Experiments find that C (298 K) has a standard entropy of 1.4 cal/(mol K). Experiment gives MnCl2 (298.15 K) a standard entropy of 28.26 cal/(mol K). Experiments find that AgCl (298 K) has a standard entropy of 23.5 cal/(mol K). Experiment gives PbSiO3 (298 K) a standard entropy of 26.3 cal/(mol K). Experiments find that TlNO3 (298 K) has a standard entropy of 38.2 cal/(mol K). Experiment gives Sb2O3 (A (low-temperature solid), 298 K) a standard entropy of 31.7 cal/(mol K). Experiments find that AgI (II, 298 K) has a standard entropy of 27.3 cal/(mol K). Experiments find that ZrSiO4 (zircon, 298.15 K) has a standard entropy of 20.2 cal/(mol K).